## CoSe2 (marcasite)
Experimental results
unit cell: a = 4.84 Å, c = 3.6 Å

## CdB4O7 (powder)
Experimental results
unit cell: a = 8.704 Å, b = 14.176 Å, c = 8.229 Å

## Ba3Ge3N6 (tetragonal)
Experimental results
unit cell: a = 8.97 Å, c = 6.96 Å

## Bi2Mo3O12 (α)
Experimental results
unit cell: a = 7.719 Å, b = 11.516 Å, c = 11.985 Å